Measured properties

compound & method & static permittivity \\
\hline
AlN (direction not distinguished) & experiment & 8.5 \\
Bi1.5ZnTa1.5O7 (cubic pyrochlore (α-BZT), at 5.2 GHz) & experiment & 64 \\
BeO (ceramic, at 10 GHz, 99.5% BeO ceramic, 1073 K) & experiment & 6.8 \\
BaTiO3 (constant stress, [111]-poled multidomain, 8 um domains, along [111], 298 K) & experiment & 2238 \\